Reported measurements

[experimental] InP (with Ge, Ge's edge is higher): size of the valence band offset = 0.69 eV
[experimental] CdTe (with Te): size of the valence band offset = 0.27 eV
[experimental] ZnO (with CuGa0.38In0.62Se2, CuGa0.38In0.62Se2's edge is higher): size of the valence band offset = 2.3 eV
[experimental] ZnSe (with Ge): size of the valence band offset = 1.44 eV
[experimental] ZnTe (approximate value, with ZnSe, ZnTe's edge is higher): size of the valence band offset = 0.6 eV
[experimental] GaAs ((001) face, Ga-terminated interface, with Ge): size of the valence band offset = 0.55 eV
[experimental] HfO2 (film, MOCVD film, with Ge, Ge's edge is higher): size of the valence band offset = 3 eV
[experimental] InN (P63mc, wurtzite, nonpolar sidewall of thick nanorod heterostructure, polarisation-free, with GaN, InN's edge is higher): size of the valence band offset = 0.8 eV